[lab-measured] BaTiO3 (ceramic, Navy type IV ceramic): ferroelectric Curie temperature = 115 °C
[lab-measured] SrBi4Ti4O15 (Cmc21, ceramic): ferroelectric Curie temperature = 537 °C
[lab-measured] BaTiO3 (ceramic, perovskite, tetragonal to cubic): ferroelectric Curie temperature = 120 °C
[lab-measured] Na(NH4)(SO4)(H2O)2: ferroelectric Curie temperature = -174 °C
[lab-measured] Ba0.85Ca0.15Zr0.1Ti0.9O3 (ceramic, approximate): ferroelectric Curie temperature = 90 °C
[lab-measured] Ca2B6O11(H2O)5 (colemanite, approximate): ferroelectric Curie temperature = -7 °C
[lab-measured] SrBi4Ti4O15 (Aurivillius, approximate value): ferroelectric Curie temperature = 530 °C
[lab-measured] Sr1.85Ca0.15NaNb5O15 (ceramic, tungsten bronze, textured 88%, RTGG): ferroelectric Curie temperature = 247 °C
[lab-measured] Ba0.67Sr0.33TiO3 (ceramic, field-induced operation): ferroelectric Curie temperature = 25 °C
[lab-measured] K7.9Na13.0Ba79.1Nb179.1O537.3 (tungsten bronze): ferroelectric Curie temperature = 548 °C
[lab-measured] CaBi4Ti4O15 (bismuth layer (Aurivillius), Mn-modified): ferroelectric Curie temperature = 800 °C
[lab-measured] BaBi4Ti4O15 (layer-structure oxide, ferroelectricity marked uncertain): ferroelectric Curie temperature = 395 °C
[lab-measured] Pb(Mg0.33Nb0.67)O3 (perovskite): ferroelectric Curie temperature = -12 °C
[lab-measured] Pb2BiNbO6: ferroelectric Curie temperature = 475 °C
[lab-measured] K0.5Na0.5NbO3 (ceramic, orthorhombic, sintered at 1080 C): ferroelectric Curie temperature = 419 °C
[lab-measured] BaBi5Ti4FeO18 (approximate): ferroelectric Curie temperature = 570 °C
[lab-measured] Bi5Ti3FeO15 (layer-structure oxide): ferroelectric Curie temperature = 750 °C
[lab-measured] Pb0.96La0.04(Zr0.65Ti0.35)0.99O3 (ceramic, PLZT 4/65/35): ferroelectric Curie temperature = 241 °C
[lab-measured] Bi3TiNbO9 (Aurivillius): ferroelectric Curie temperature = 904 °C
[lab-measured] BaLi0.4Al1.6F0.8O3.2: ferroelectric Curie temperature = 127 °C
[lab-measured] SbSI (most quoted value; varies with material): ferroelectric Curie temperature = 22 °C
[lab-measured] Ba0.9Ca0.1Ti0.98Zr0.02O3 (ceramic, approximate): ferroelectric Curie temperature = 115 °C
[lab-measured] K0.45Na0.55NbO3 (ceramic): ferroelectric Curie temperature = 420 °C
[lab-measured] LaBi4Ti3FeO15 (layer-structure oxide, ferroelectricity marked uncertain): ferroelectric Curie temperature = 600 °C